Measured properties

[experimental] YFeO3 (canted): magnetic order = antiferromagnetic
[experimental] Nd2CuO4: magnetic order = antiferromagnetic
[experimental] Cs2CuCl4 (tetragonal, ferromagnetic layers coupled antiferromagnetically): magnetic order = antiferromagnetic
[experimental] CsMnCl3(H2O)2 (one-dimensional antiferromagnet): magnetic order = antiferromagnetic
[experimental] Mn2.65Sn0.35O4 (I41/amd, hausmannite type): magnetic order = ferrimagnetic
[experimental] La0.45Sr0.55MnO3 (A-type): magnetic order = antiferromagnetic
[experimental] Fe: magnetic order = ferromagnetic
[experimental] NaFeAs (spin density wave): magnetic order = antiferromagnetic
[experimental] Fe2O3 (α, weakly ferromagnetic above 263 K): magnetic order = antiferromagnetic
[experimental] MnCO3 (R-3c, trigonal, weak spontaneous moment): magnetic order = antiferromagnetic
[experimental] EuTi0.8Nb0.2O3 (perovskite): magnetic order = ferromagnetic
[experimental] PdF2 (weak ferromagnetism from spin canting): magnetic order = antiferromagnetic